| formula | resistivity [μΩ cm], experimental |
|---|---|
| Sn (273 K) | 10 |
| Sn (300 K) | 13.194 |
| Fe (pure, electrolytic, 288 K) | 10 |
| Yb (1000 K) | 54 |
| TiSi2 (maximum in resistivity curve, 1473 K) | 135 |
| Li0.9953Mg0.0047 (295 K) | 10.27 |
| Os (293 K) | 9 |
| Au (printed as electrical conductivity, 300 K) | 2.35 |
| PtSi | 35 |
| Be (293 K) | 4 |
| Sm (total resistivity, including residual, 80 K) | 51.1 |
| In (pure, annealed, 273 K) | 8.4 |
| Cu (annealed commercial-purity copper, IACS standard value, 293 K) | 1.7241 |
| V (ideal part, residual resistivity excluded, 273 K) | 18.2 |
| Ta (1773 K) | 72 |
| Cs (200 K) | 12.22 |